Experimental results

composition, source, refractive index
"Be3Al2(SiO3)6 (P6/mcc, at 589.3 nm, beryl, along c)", measured, 1.59
"LaF3 (at 404.65 nm, along c)", measured, 1.6118
"MnCO3 (at 589 nm, rhodochrosite, in the basal plane)", measured, 1.817
"CaCO3 (R-3c, at 771.1 nm, calcite, relative to air, in the basal plane)", measured, 1.6497
"As2S3 (amorphous, at 5000 nm)", measured, 2.4074
"MgSiO3 (at 589 nm, enstatite, natural colorless gem, Sri Lanka, may contain minor Fe, greatest principal value)", measured, 1.668
"GaAs0.375P0.625 (polycrystal, at 2070 nm, Se- or Te-doped, n~1e18 cm-3, 300 K)", measured, 3.14
"Be4Si2O7(OH)2 (at 589 nm, bertrandite, greatest principal value)", measured, 1.6145
"Ca5(SiO4)2CO3 (at 589 nm, spurrite, greatest principal value)", measured, 1.679
"LiTaO3 (at 450 nm, along c)", measured, 2.2468
"LiAlSi2O6 (at 589 nm, spodumene, natural mineral, sodium content unknown, greatest principal value)", measured, 1.679
"CuBr (at 656 nm, cubic (-43m))", measured, 2.09
"SiO2 (amorphous, undoped silica glass)", measured, 1.45
"SrSO4 (Pnma, at 589 nm, celestine, greatest principal value, 293 K)", measured, 1.631
"K2H2P2O6(H2O)2 (at 589 nm, greatest principal value, 298 K)", measured, 1.5363
"CaCO3 (at 589 nm, calcite, in the basal plane)", measured, 1.654